Trititanium tetranitride (Ti3N4)'s gap is 0.93 eV.

Strontium tantalum oxynitride has a 2.1 eV gap.